Measured properties

Researchers measured Cr (Im-3m, bcc, bulk, incommensurate spin density wave) and found that its magnetic order is antiferromagnetic.
Researchers measured BiFeO3 (G-type, possibly weakly ferromagnetic) and found that its magnetic order is antiferromagnetic.
Researchers measured MnS2 (Pa-3, pyrite, type III, below the transition temperature) and found that its magnetic order is antiferromagnetic.
Researchers measured Ni (Fm-3m, fcc, about 99.8% pure, vacuum-melted) and found that its magnetic order is ferromagnetic.
Researchers measured BaNi2(PO4)2 and found that its magnetic order is antiferromagnetic.
When Ni50Mn25In25 (Fm-3m, L2_1) is measured, the magnetic order is ferromagnetic.
When Pb3Mn2TeO9 (perovskite) is measured, the magnetic order is antiferromagnetic.
Researchers measured Gd1.02Sc0.98Ge0.9Sb0.1 (I4/mmm, polycrystal, CeScSi type) and found that its magnetic order is ferromagnetic.
Researchers measured Sr2YRuO6 (orthorhombic ordered perovskite, Type I, bulk) and found that its magnetic order is antiferromagnetic.
When MnSb2O6 (stable, incommensurate) is measured, the magnetic order is antiferromagnetic.
Researchers measured Tb3Ga5O12 (Ia-3d, powder, garnet, six-sublattice, hyperfine-induced nuclear-electronic order, 0.04 K) and found that its magnetic order is antiferromagnetic.
When La4Ba2Cu2O10 (P4/mbm, 422 phase, tetragonal) is measured, the magnetic order is ferromagnetic.
When YBa2Cu3O6 (P4/mmm, tetragonal) is measured, the magnetic order is antiferromagnetic.
Researchers measured TmFe2O4 and found that its magnetic order is ferrimagnetic.
Researchers measured Sr2CrWO6 (film, double perovskite, on SrTiO3 substrate) and found that its magnetic order is ferrimagnetic.
Researchers measured Cs2AgF4 (layered perovskite) and found that its magnetic order is ferromagnetic.